formula, source, superconducting temperature [K]
"V3Al (Pm-3n, A15)", lab-measured, 11.8
"Sr(Pd0.8Rh0.2)2Ge2 (I4/mmm, ThCr2Si2 type)", lab-measured, 2.5
"V3Pt (Pm-3n, A15)", lab-measured, 3
"Ru2Y (P63/mmc, C14)", lab-measured, 1.52
BaPb0.75Bi0.25O3 (approximate), lab-measured, 12
"YBa2Cu3O7 (Y-123, maximum, oxygen content 7-delta)", lab-measured, 92
PdSbSe (C2), lab-measured, 1
"Ta9Mo31W5Re35Ru20 (P42/mnm, σ)", lab-measured, 5.7
"YBa2Cu3O7 (film, O7-delta, delta unstated; pulsed-laser deposited on LaAlO3; approximate)", lab-measured, 91
Nb0.519N0.481 (nitrided wire), lab-measured, 16.4
"Nb3Al0.9Cu0.1 (Pm-3n, A15)", lab-measured, 19
"Ti10Zr40Nb50 (with 0.3 wt% O, solution treated 3 h at 1100 C)", lab-measured, 9.2
"Ir (Fm-3m, fcc)", lab-measured, 0.105
Al3Mg2 (cubic), lab-measured, 0.84
"Bi2Sr2CaCu2O8 (80 K phase (2212), zero resistance, grown from Bi:Sr:Ca:Cu = 2.25:2:1:2 starting mixture)", lab-measured, 83
"Y0.28Nd0.16Sm0.18Eu0.18Gd0.20Ba2Cu3O7 (polycrystal, oxygen content 7-δ, nominal composition)", lab-measured, 93
"Sn (film, oxygen-doped during evaporation, 300 A thick, on sapphire, sample Sn1)", lab-measured, 3.82
"Pb0.38Bi0.62 (metastable intermediate phase, transformation at 155 K)", lab-measured, 7.85
Sn (β), lab-measured, 3.722
"Mo80N20 (amorphous, film)", lab-measured, 8.3
Hg (solid), lab-measured, 4.23
"V3Ga (Pm-3n, A15)", lab-measured, 15.3
"NbC0.3N0.7 (Fm-3m, B1)", lab-measured, 17.4
"Y0.5Sc0.5Ba2Cu3O7 (orthorhombic, oxygen content 7-x)", lab-measured, 90